[measured] Cu0.99735Mn0.00265 (annealed, quenched-melt ingot, for Mn): effective paramagnetic moment = 4.9 μB
[measured] Cs2CoCl4 (for Co, 300 K): effective paramagnetic moment = 4.6 μB
[measured] Au49Al34Yb17 (Tsai-type icosahedral quasicrystal, Curie-Weiss fit above about 100 K, for Yb): effective paramagnetic moment = 3.9 μB
[measured] ErFe4P12 (Im-3, filled skutterudite, for Er): effective paramagnetic moment = 9.6 μB
[measured] CsMg0.99Co0.01Cl3 (fit above 25 K, for Co, in the basal plane): effective paramagnetic moment = 5.8 μB
[measured] Co0.05Au0.95 (spin-glass alloy, clusters may enhance moment, for Co): effective paramagnetic moment = 3 μB
[measured] Fe3Mo3N (η-carbide type, for Fe): effective paramagnetic moment = 2.1 μB